Experiment gives SiO2 (low-tridymite, 298 K) a density of 2.3 g/cm³.
Experiments find that Al2O3 (sapphire) has a density of 4 g/cm³.
Experiment gives In1.9As0.1S3 (γ-In2S3 type, trigonal, 298 K) a density of 4.8 g/cm³.
Experiment gives Sr(Sr0.5W0.5)O3 (perovskite, from unit-cell volume) a density of 6.5 g/cm³.
Experiment gives Co (hexagonal, 293 K) a density of 8.8 g/cm³.
Experiments find that Na2Mg(SO4)2(H2O)4 (P21/c, bloedite, calculated from X-ray cell) has a density of 2.3 g/cm³.
Experiments find that Si3N4 (P31c, α, theoretical density from lattice constants) has a density of 3.2 g/cm³.
Experiments find that W20O58 (β, theoretical (fully dense) density) has a density of 7.2 g/cm³.
Experiments find that U3O8 (orthorhombic, theoretical density) has a density of 8.4 g/cm³.
Experiments find that Mg65Cu25Gd10 (amorphous) has a density of 3.8 g/cm³.
Experiment gives KAlMg(Si4O10)(OH)2 (aluminoceladonite) a density of 3 g/cm³.
Experiment gives Nd2(SO4)3(H2O)8 (X-ray density) a density of 2.9 g/cm³.
Experiments find that CaMg(CO3)2 (dolomite, specific gravity) has a density of 2.9 g/cm³.
Experiments find that Mg2TiO4 (Fd-3m, spinel) has a density of 3.5 g/cm³.
Experiment gives Ca5(PO4)3OH (hydroxyapatite) a density of 3.2 g/cm³.
Experiments find that YPO4 (I41/amd, xenotime) has a density of 4.2 g/cm³.
Experiments find that KFe(SO4)2(H2O) (krausite) has a density of 2.8 g/cm³.
Experiments find that B (given as specific gravity, 293 K) has a density of 2.3 g/cm³.
Experiment gives Na2S2 (P63/mmc, β, Li2O2 type) a density of 2 g/cm³.
Experiment gives Mn2GeS4 (orthorhombic, calculated from X-ray cell) a density of 3.6 g/cm³.
Experiment gives Pb6(BO3)2(WO4)O2 (Cmcm, calculated from crystal cell) a density of 7.9 g/cm³.
Experiments find that Ag2In2SiSe6 (monoclinic) has a density of 5.6 g/cm³.
Experiment gives TiSi2 (300 K) a density of 4 g/cm³.
Experiment gives CaCO3 (R-3c, calcite) a density of 2.7 g/cm³.
Experiments find that Pb4FeSb6S14 (P21/c, jamesonite, specific gravity of mineral) has a density of 5.6 g/cm³.
Experiment gives Ca5(PO4)3OH (hydroxyapatite) a density of 3.2 g/cm³.
Experiments find that Cu6Hg0.92GeS5.92 (cubic, calculated from lattice parameters) has a density of 5.5 g/cm³.
Experiment gives ZrSiO4 (I41/amd, zircon) a density of 4.5 g/cm³.
Experiments find that Ag7PbP3S12 (hexagonal, 485 K) has a density of 4.8 g/cm³.
Experiments find that Mg3Cr2(SiO4)3 (Ia-3d, knorringite) has a density of 3.9 g/cm³.
Experiments find that MgI2 (298 K) has a density of 4.4 g/cm³.
Experiment gives Th3N4 (rhombohedral, theoretical density) a density of 10 g/cm³.